Laboratory data

When CoPt (polycrystal, cast and annealed, 77 wt% Pt) is measured, the Curie temperature is 480 °C.
When Li0.65Zn0.2Ti0.2V0.15Fe1.8O4 (Fd-3m, ceramic, spinel) is measured, the Curie temperature is 440 °C.
Researchers measured NiMn0.02Fe1.8Al0.2O4 (polycrystal) and found that its Curie temperature is 500 °C.
Researchers measured MnAs (P63/mmc, NiAs type, structural transition to paramagnetic MnP-type phase) and found that its Curie temperature is 45 °C.
When NiFe1.75Al0.25O4 is measured, the Curie temperature is 506 °C.
When Co0.807Zn0.193 (solid solution at solubility limit, 21 wt% Zn) is measured, the Curie temperature is 745 °C.
Researchers measured Co0.25Pt0.75 (slowly cooled alloy) and found that its Curie temperature is 13 °C.
Researchers measured Tb and found that its Curie temperature is -53 °C.
Researchers measured Ni0.9069Al0.0931 (approximate, at solid solubility limit) and found that its Curie temperature is 80 °C.
When LaCo5 (hexagonal) is measured, the Curie temperature is 567 °C.
Researchers measured Fe50Ni30P14B6 (amorphous) and found that its Curie temperature is 334 °C.
When NiFeAlO4 is measured, the Curie temperature is 198 °C.
Researchers measured Fe0.942Si0.058 (polycrystal, 3% Si taken as wt%) and found that its Curie temperature is 750 °C.
When Co (γ, position of magnetic specific-heat peak) is measured, the Curie temperature is 1150 °C.
Researchers measured Ba2Fe30O46 (X-type hexaferrite) and found that its Curie temperature is 400 °C.
Researchers measured Fe85Ga15 (Im-3m, A2, approximate) and found that its Curie temperature is 720 °C.
Researchers measured Fe0.6Ni0.4 and found that its Curie temperature is 330 °C.
When Ni0.44Cu0.10Zn0.60Fe1.72O3.72 (ceramic, approximate, common to whole composition series) is measured, the Curie temperature is 200 °C.
When Fe2O3 (maghemite, mineral sample, DTA peak) is measured, the Curie temperature is 640 °C.
Researchers measured Cu0.056Ni0.944 (polycrystal, fcc, annealed and slowly cooled) and found that its Curie temperature is 297 °C.
When Mn3.84Cr0.16N0.96 (powder, perovskite type) is measured, the Curie temperature is 488 °C.
Researchers measured Mn3.404Zn0.596N0.851 (powder, perovskite type) and found that its Curie temperature is 45 °C.
When Ni0.994Co0.006Fe2O4 (ceramic) is measured, the Curie temperature is 590 °C.
When Co0.5Fe2.5O4 (spinel) is measured, the Curie temperature is 540 °C.